Experimental results

Measurements on MgBr2 yield a heat of fusion of 39 kJ/mol. By experiment, one obtains for MoCl5 a heat of fusion of 19 kJ/mol. By experiment, one obtains for Mg3(PO4)2 a heat of fusion of 121.3 kJ/mol. Measurements on KAlSi3O8 (metastable congruent melting, 1473 K) yield a heat of fusion of 57.7 kJ/mol. By experiment, one obtains for GaI3 a heat of fusion of 13 kJ/mol. By experiment, one obtains for Ca a heat of fusion of 8.95 kJ/mol. Measurements on SiF4 (triple point, 1340 mm Hg) yield a heat of fusion of 9.498 kJ/mol. Measurements on ErCl3 (monoclinic) yield a heat of fusion of 32.6 kJ/mol. Measurements on Ag yield a heat of fusion of 11.27 kJ/mol. Measurements on AlCl3 yield a heat of fusion of 35.355 kJ/mol. By experiment, one obtains for NaOH(H2O)2 a heat of fusion of 16.15 kJ/mol. By experiment, one obtains for Rb2Si4O9 a heat of fusion of 46.02 kJ/mol. Measurements on ZnSe yield a heat of fusion of 53.6 kJ/mol. Measurements on CaCl2 yield a heat of fusion of 28.03 kJ/mol. Measurements on Ne (Fm-3m, fcc) yield a heat of fusion of 0.3314 kJ/mol. By experiment, one obtains for NaClO3 a heat of fusion of 23 kJ/mol.